Values from experiment

P (Cmce, black phosphorus (A17, PI), to rhombohedral A7 (PV)) by measurement -> transition pressure 4.2 GPa
Ga (Ga-III (tI2, In type), to Ga-IV (fcc), 298 K) by measurement -> transition pressure 120 GPa
K (Fm-3m, fcc K(II), to K(III)) by measurement -> transition pressure 18 GPa
PbVO3 (tetragonal, to cubic, approximate onset, 298 K) by measurement -> transition pressure 2 GPa
Pr (Ibam, oI16, to oS4 alpha-uranium type) by measurement -> transition pressure 20 GPa
Fe (P63/mmc, ε (hcp), to bcc α, reverse transition on unloading from shock) by measurement -> transition pressure 9.9 GPa
P (P6/mmm, simple hexagonal (P-V), to cI16 distorted bcc (P-VI)) by measurement -> transition pressure 262 GPa
ZnAl2Se4 (I-4, defect chalcopyrite, to disordered NaCl type, on compression) by measurement -> transition pressure 14 GPa
BaWO4 (I41/a, scheelite, to monoclinic fergusonite structure, onset, 298 K) by measurement -> transition pressure 7 GPa
CaFeAsF (powder, orthorhombic, to monoclinic, 40 K) by measurement -> transition pressure 14 GPa
Sn (Im-3m, bcc (cI2-W), to hcp (hP2-Mg) structure, 298 K) by measurement -> transition pressure 157 GPa
BaH2 (P63/mmc, Ni2In type, to simple hexagonal AlB2 structure) by measurement -> transition pressure 50 GPa
YbH2 (Pnma, orthorhombic, to hexagonal close packed structure, approximate, 298 K) by measurement -> transition pressure 14 GPa
Fe (α, to ε phase, onset under shock loading) by measurement -> transition pressure 13 GPa
ThP (Fm-3m, NaCl type, to CsCl type (coordination 6 to 8)) by measurement -> transition pressure 30 GPa
CuFeS2 (chalcopyrite, approximate; structural transition with loss of magnetic hyperfine field, 298 K) by measurement -> transition pressure 6.5 GPa